Measurements on K3C60 (powder, nominal composition, C60 containing about 10% C70, small superconducting fraction) yield a superconducting temperature of 19 K.

Measurements on PdTh2 (I4/mcm, C16) yield a superconducting temperature of 0.85 K.

Measurements on YBa2Cu3O7 (film, transition midpoint, 300 nm film on LiNbO3) yield a superconducting temperature of 87 K.

By experiment, one obtains for Hg (solid, zero magnetic field; one of two values listed) a superconducting temperature of 4.153 K.

Measurements on PrOs4Sb12 yield a superconducting temperature of 1.85 K.

Measurements on DyBaSrCu3O7 (Pmmm, maximum value) yield a superconducting temperature of 90 K.

By experiment, one obtains for Nb0.4Ta0.6 a superconducting temperature of 5.31 K.

Measurements on B4LuRh4 (CeCo4B4 type) yield a superconducting temperature of 11.7 K.

Measurements on Pb (film) yield a superconducting temperature of 7.5 K.

Measurements on Be (film, maximum reported for thin films) yield a superconducting temperature of 9.6 K.

By experiment, one obtains for Pd0.165Sb0.835 (simple cubic, metastable, splat-cooled) a superconducting temperature of 4.9 K.

Measurements on W (film, fcc, metastable fcc film) yield a superconducting temperature of 4.6 K.